| composition | activation energy of diffusion [eV], measured |
|---|---|
| Si (for Se, 1323 to 1523 K) | 2.6 |
| Cu (for Cu) | 2.16 |
| InAs (for Sn) | 1.17 |
| Zr (α (hcp), for Zr) | 3.17 |